Measured properties

[experimental] Sr0.5Ti2(PO4)3 (powder, NZP type, 298 to 1273 K): volume thermal expansion coefficient = 20 10⁻⁶/K
[experimental] S (Fddd, orthorhombic, 194 to 291 K): volume thermal expansion coefficient = 180 10⁻⁶/K
[experimental] CaYAlO4 (Nd-doped, 298 K): volume thermal expansion coefficient = 36 10⁻⁶/K
[experimental] CrOCl (78 to 300 K): volume thermal expansion coefficient = 23 10⁻⁶/K
[experimental] Ca3Al2(SiO4)3 (Ia-3d, grossular garnet, 300 K): volume thermal expansion coefficient = 19 10⁻⁶/K
[experimental] H2 (P63/mmc, hcp, parahydrogen, in equilibrium with vapor, 5 K): volume thermal expansion coefficient = 99 10⁻⁶/K
[experimental] Al (273 to 373 K): volume thermal expansion coefficient = 75 10⁻⁶/K
[experimental] SiO2 (quartz): volume thermal expansion coefficient = 37 10⁻⁶/K
[experimental] Na0.56Ca0.44Al1.44Si2.56O8 (plagioclase, 673 K): volume thermal expansion coefficient = 17 10⁻⁶/K
[experimental] Fe3Al2(SiO4)3 (garnet (almandine), 1073 K): volume thermal expansion coefficient = 30 10⁻⁶/K
[experimental] KBr (300 K): volume thermal expansion coefficient = 117 10⁻⁶/K
[experimental] MgSiO3 (perovskite, at about the Debye temperature): volume thermal expansion coefficient = 30 10⁻⁶/K
[experimental] S (native, 273 to 286.4 K): volume thermal expansion coefficient = 137 10⁻⁶/K
[experimental] K2SO4 (Pnma, arcanite, 195 to 294 K): volume thermal expansion coefficient = 130 10⁻⁶/K
[experimental] ZnAl2O4 (Fd-3m, spinel, zero-pressure value from high-pressure/high-temperature data): volume thermal expansion coefficient = 31 10⁻⁶/K
[experimental] BeO (P63mc, bromellite (wurtzite), 298 to 1183 K): volume thermal expansion coefficient = 27 10⁻⁶/K
[experimental] Al2SiO5 (Pnnm, powder, andalusite, constant up to 1000 C): volume thermal expansion coefficient = 26 10⁻⁶/K
[experimental] Sr0.5Zr2(PO4)3 (powder, NZP type, 298 to 1273 K): volume thermal expansion coefficient = 6.7 10⁻⁶/K
[experimental] SbI3 (194 to 290 K): volume thermal expansion coefficient = 170 10⁻⁶/K
[experimental] Pb0.94Cd0.06TiO3 (tetragonal, average below Curie point): volume thermal expansion coefficient = -24 10⁻⁶/K
[experimental] Pb (200 K): volume thermal expansion coefficient = 81 10⁻⁶/K
[experimental] CaMg0.93Fe0.07SiO4 (Pnma, monticellite, 298 to 1068 K): volume thermal expansion coefficient = 30 10⁻⁶/K
[experimental] CsCl (Pm-3m, powder, CsCl type, in the transition region, near 480 C): volume thermal expansion coefficient = 125 10⁻⁶/K
[experimental] ZrW2O8 (cubic, from lattice parameter, 300 K): volume thermal expansion coefficient = -28 10⁻⁶/K